Measured properties

In the laboratory, Cu0.946Ni0.054 (fcc solid solution) shows a resistivity of 10 μΩ cm.

In the laboratory, Fe (ideal resistivity, 295 K) shows a resistivity of 9.8 μΩ cm.

According to lab measurements, Ni (99%+ purity, 293 K) has a resistivity of 6.8 μΩ cm.

In the laboratory, C (graphite, in the basal plane) shows a resistivity of 37 μΩ cm.

In the laboratory, ReO2 (β, orthorhombic, 300 K) shows a resistivity of 100 μΩ cm.

In the laboratory, Pt0.73Ni0.27 (Pt-10 wt% Ni alloy) shows a resistivity of 32 μΩ cm.

In the laboratory, Fe (293 K) shows a resistivity of 10 μΩ cm.

In the laboratory, Co (273 K) shows a resistivity of 6.4 μΩ cm.